Ni3(Fe(CN)6)2 by measurement -> Curie temperature 23.6 K
Bi2NiMnO6 (B-site ordered double perovskite) by measurement -> Curie temperature 140 K
Ni by measurement -> Curie temperature 623 K
PrCo4B (P6/mmm) by measurement -> Curie temperature 459 K
Zn0.7Mn0.3O by measurement -> Curie temperature 45 K
CeSi1.8 (I41/amd, α-ThSi2 type) by measurement -> Curie temperature 9 K
Fe3Ge (Pm-3m, cubic L1_2 (ε1)) by measurement -> Curie temperature 755 K
NpN (polycrystal) by measurement -> Curie temperature 87 K
In0.98Mn0.02Sb (p-type) by measurement -> Curie temperature 12 K
RbNiF3 by measurement -> Curie temperature 145 K
NiMnSb by measurement -> Curie temperature 720 K
Ti2FeRu4RhB2 by measurement -> Curie temperature 220 K